Reported measurements

Experiments find that In2O3 (film, 1.8e+20 carriers per cm³, H-doped, ALD film crystallized by annealing at 150-200 C) has an electron mobility of 138 cm²/(V s). Experiment gives PbS (Fm-3m, rock-salt, 300 K) an electron mobility of 700 cm²/(V s). Experiment gives GaN (film, 1e+18 carriers per cm³, n-type, unintentionally doped, laser-deposited on sapphire) an electron mobility of 300 cm²/(V s). Experiment gives Ga2O3 (C2/m, 1e+18 carriers per cm³, β, n-type, undoped, Verneuil-grown under reducing conditions, approximate, Hall, 298 K) an electron mobility of 80 cm²/(V s). Experiments find that GaSb (lower (000) valley, 300 K) has an electron mobility of 4000 cm²/(V s). Experiments find that GaAs (n-type Si-implanted layer (1e13 cm-2), annealed, top 1500 A etched off, 300 K) has an electron mobility of 3900 cm²/(V s). Experiment gives Mg2Pb (Fm-3m, 4.2 K) an electron mobility of 12000 cm²/(V s). Experiments find that PbTe0.999I0.001 (polycrystal, 1.4e+19 carriers per cm³, n-type, spark plasma sintered, Hall, 300 K) has an electron mobility of 1150 cm²/(V s). Experiment gives Bi12SiO20 (photocarriers, dc field 8.0 kV/cm, drift, 296 K) an electron mobility of 0.014 cm²/(V s). Experiments find that GaP (1e+18 carriers per cm³, approximate, 300 K) has an electron mobility of 100 cm²/(V s). Experiment gives CdSc2S4 (Fd-3m, 2.8e+15 carriers per cm³, spinel, n-type, Ga-doped) an electron mobility of 4.9 cm²/(V s). Experiments find that In2O3 (film, Zr-doped, spray pyrolysis film) has an electron mobility of 170 cm²/(V s). Experiment gives Mg2Sn (Fm-3m, fluorite, highest measured value) an electron mobility of 318 cm²/(V s). Experiments find that ZnO (film, hexagonal, 3% B doped, n-type, spray-pyrolysed polycrystalline film, Hall, 298 K) has an electron mobility of 13 cm²/(V s). Experiment gives InAs (nominally undoped, 300 K) an electron mobility of 33000 cm²/(V s). Experiments find that Cd2InSbO6 (amorphous, film, 1e+17 carriers per cm³, sputtered film, approximate value, Hall) has an electron mobility of 17 cm²/(V s).